Reported measurements

formula & method & unit cell \\
\hline
BaZnSb2 (I4/mmm, SrZnBi2 type) & experiment & a = 4.584 Å, c = 23.05 Å \\
V3PN (filled Re3B type) & experiment & a = 3.101 Å, b = 9.822 Å, c = 7.416 Å \\
ZnO (film, c-axis oriented film on (0001) alpha-Al2O3) & experiment & c = 5.207 Å \\
CuAl2O4 (Fd-3m, spinel) & experiment & a = 8.074 Å \\
Zr(HPO4)2(H2O) & experiment & a = 9.06 Å, b = 5.297 Å, c = 15.414 Å \\
LiNi0.5Mn1.5O4 (P4332, powder, spinel, P4_332) & experiment & a = 8.167 Å \\
K2O (cubic) & experiment & a = 6.453 Å \\
K2S2O6 (P321, K1_1 type) & experiment & a = 9.785 Å, c = 6.295 Å \\
CsAl(NH2)4 (P4/n) & experiment & a = 7.563 Å, c = 5.354 Å \\
TlGaGe3S8 (monoclinic) & experiment & a = 6.668 Å, b = 3.729 Å, c = 6.731 Å \\
CuMgSn (F-43m, MgAgAs type) & experiment & a = 6.262 Å \\
SiO2 (tridymite 2H) & experiment & a = 5.046 Å, c = 8.236 Å \\
KFeS2 (F5a type) & experiment & a = 7.079 Å, b = 11.304 Å, c = 5.398 Å \\
CrO2 (P42/mnm, rutile, 298 K) & experiment & a = 4.422 Å, c = 2.918 Å \\
GdBa2Cu3O7 (orthorhombic 123) & experiment & c = 11.732 Å \\
Ba6.3Mn24O48 (I4/m, hollandite plesiotype) & experiment & a = 18.173 Å, c = 2.836 Å \\
CuAsS (orthorhombic) & experiment & a = 3.788 Å, b = 5.481 Å, c = 11.493 Å \\
Ba2P4O8S4(H2O)10 (triclinic cell) & experiment & a = 8.6 Å, b = 8.904 Å, c = 9.234 Å \\
Pb0.63NbSe2 (powder, hexagonal) & experiment & a = 3.46 Å, c = 18.6 Å \\
NaBi3O4Cl2 (I4/mmm, LiBi3O4Cl2 type) & experiment & a = 3.885 Å, c = 12.15 Å \\
Ti0.65Cr0.35N (Fm-3m, film, NaCl type, vacuum-arc coating, 1 kV bias, probably stressed) & experiment & a = 4.265 Å \\
MgZn2 (η (hexagonal), precipitate in Al alloy matrix) & experiment & a = 5.18 Å, c = 8.52 Å \\
La1.9Ba0.1CuO4 (tetragonal, nominal O4, 298 K) & experiment & a = 3.785 Å, c = 13.244 Å \\
EuH2 & experiment & a = 6.26 Å, b = 3.78 Å, c = 7.2 Å \\